Reported measurements

According to lab measurements, Xe (solid) has a melting point of -111.6 °C. According to lab measurements, Te3Cl2 (P21/c, incongruent (peritectic)) has a melting point of 238 °C. In the laboratory, BrOSO2F shows a melting point of -31.5 °C. According to lab measurements, Yb (β, bcc) has a melting point of 824 °C. In the laboratory, Na (bcc) shows a melting point of 97.5 °C. According to lab measurements, Cs2S has a melting point of 520 °C. In the laboratory, TiN (δ, at 47.4 at% N) shows a melting point of 3290 °C. According to lab measurements, Bi2Se3 (rhombohedral, congruent) has a melting point of 706 °C. According to lab measurements, P (cubic) has a melting point of 44.3 °C. According to lab measurements, W2B (tetragonal) has a melting point of 2770 °C. According to lab measurements, Na3Al2(PO4)3 (reported as congruent) has a melting point of 760 °C. In the laboratory, As2Te3 (monoclinic) shows a melting point of 362 °C. In the laboratory, NiSe shows a melting point of 980 °C. In the laboratory, ZrO2 shows a melting point of 2685 °C. In the laboratory, FeBr2 (CdI2 type) shows a melting point of 684 °C. According to lab measurements, Ba(OH)2(H2O)8 (monoclinic, congruent) has a melting point of 78 °C. In the laboratory, Y3Fe5O12 shows a melting point of 1560 °C. In the laboratory, Cu2Mo6S8 (rhombohedral, congruent, composition close to Cu2Mo6S8) shows a melting point of 1750 °C. According to lab measurements, CrCl2 (distorted rutile) has a melting point of 815 °C. In the laboratory, BaSi2O5 shows a melting point of 1419 °C. According to lab measurements, Na3AsO4(H2O)10 has a melting point of 85 °C. In the laboratory, SbF5 shows a melting point of 7 °C. According to lab measurements, Be (Im-3m, bcc) has a melting point of 1289 °C. According to lab measurements, Kr (solid) has a melting point of -157.2 °C.